Experiments find that KCaI3 has a density of 3.81 g/cm³. Experiment gives AuAgTe4 a density of 8.1 g/cm³. Experiments find that FeSO4(H2O)5 has a density of 2.2 g/cm³. Experiment gives Cu2HgSiSe4 (Pmn21, wurtz-stannite, 300 K) a density of 6.248 g/cm³. Experiments find that K2Mg(SO4)2(H2O)6 (293 K) has a density of 2.0337 g/cm³. Experiment gives VS4 (patronite) a density of 2.8 g/cm³. Experiment gives HgCl2 (orthorhombic, 298 K) a density of 5.6 g/cm³. Experiment gives TiAl (P4/mmm, L10) a density of 3.9 g/cm³. Experiments find that XeRuF7 (298 K) has a density of 3.78 g/cm³. Experiments find that Fe3O4 (Fd-3m, magnetite, X-ray density) has a density of 5.2 g/cm³. Experiment gives RhGe1.5Se1.5 (skutterudite-type, ordered anions, 298 K) a density of 7.03 g/cm³. Experiments find that (NH4)Al(SO4)2(H2O)12 (ammonia alum) has a density of 1.65 g/cm³. Experiments find that FeSO4(H2O)4 (P21/c, rozenite, calculated from X-ray cell) has a density of 2.28 g/cm³. Experiments find that B5H11 (monoclinic, solid, below its melting point) has a density of 0.745 g/cm³. Experiments find that ZnS (F-43m, sphalerite, natural, 0.15% Fe total impurity, 298 K) has a density of 4.09 g/cm³. Experiment gives Na2ZnSn2S6 (orthorhombic, from X-ray cell) a density of 3.231 g/cm³. Experiment gives NH4MgPO4(H2O) (Pmn21, dittmarite, calculated from X-ray cell) a density of 2.19 g/cm³. Experiments find that Sr (298 K) has a density of 2.542 g/cm³. Experiment gives Ne (solid) a density of 1.43 g/cm³. Experiment gives CdAl2Se4 (tetragonal, chalcopyrite type) a density of 4.5 g/cm³. Experiment gives SiO2 (β-quartz, high-temperature phase, stable above 573 C) a density of 2.53 g/cm³. Experiments find that TiCl3 has a density of 2.6 g/cm³. Experiments find that PbI2 (P-3m1, C6 type) has a density of 6.06 g/cm³. Experiments find that Nd9.5Sn1.8S16 (cubic, experimental) has a density of 5.58 g/cm³.